Experimental results

KNO3 (III, to phase IV, 370 K) | experimental | transition pressure 0.4903 GPa
ZnS (to conducting phase, 1970 fixed-point pressure scale) | experimental | transition pressure 15 GPa
NaCl (Fm-3m, B1, to B2 structure, approximate, 298 K) | experimental | transition pressure 27 GPa
KCN (III, to IV, 323 K) | experimental | transition pressure 2.3085 GPa